{"formula": "NaAlSi3O8 (low albite, triclinic; x2 parallel to b, x1 perpendicular to b and c)", "source": "measured", "elastic constant C25 [GPa]": -7.7}
{"formula": "Na0.47Ca0.53Al1.53Si2.47O8 (plagioclase, twinned natural crystal, treated as monoclinic)", "source": "measured", "elastic constant C25 [GPa]": -5.1}
{"formula": "SnF2 (monoclinic, Cartesian axes 1 along a, 2 along b, 293 K)", "source": "measured", "elastic constant C25 [GPa]": 3.14}
{"formula": "CaMgSi2O6 (diopside, 298 K)", "source": "measured", "elastic constant C25 [GPa]": 7}
{"formula": "CaSO4(H2O)2 (gypsum, 298 K)", "source": "measured", "elastic constant C25 [GPa]": 3.1}
{"formula": "Ca0.591Na0.409Mg0.591Al0.409Si2O6 (omphacite, hydrous, about 710 ppm water)", "source": "measured", "elastic constant C25 [GPa]": 6}
{"formula": "KAlSi3O8 (orthoclase, natural mineral, second of two data sets)", "source": "measured", "elastic constant C25 [GPa]": -4.3}
{"formula": "CaFeSi2O6 (hedenbergite, 298 K)", "source": "measured", "elastic constant C25 [GPa]": 13}